Reported measurements

[measured] GaAs (donor on As site, for Se): defect level below the conduction band = 0.006 eV
[measured] Ge (double donor, +/++ level E(1,0), configuration A, for oxygen-related thermal donor TD-1): defect level below the conduction band = 0.04 eV
[measured] Ge (donor, (+/2+), n-type, electron-irradiated, for self-interstitial): defect level below the conduction band = 0.24 eV
[measured] GaP (isoelectronic electron trap, for Cd-O pair): defect level below the conduction band = 0.4 eV
[measured] Si (acceptor, probably interstitial, for Ta): defect level below the conduction band = 0.22 eV
[measured] C (Fd-3m, film, diamond, donor, thermal activation energy, homoepitaxial layer, for P): defect level below the conduction band = 0.54 eV
[measured] SiC (6H, deep donor, Ti on Si site paired with N on C site, for Ti-N pair): defect level below the conduction band = 0.6 eV
[measured] SiC (6H, acceptor, for V): defect level below the conduction band = 0.66 eV
[measured] SiC (P63mc, 4H, acceptor, hexagonal site, for Ti): defect level below the conduction band = 0.12 eV
[measured] Si (for P): defect level below the conduction band = 0.045 eV
[measured] Si (interstitial, for Mn): defect level below the conduction band = 0.11 eV
[measured] Si (Pt-H1 level, for Pt-H complex): defect level below the conduction band = 0.5 eV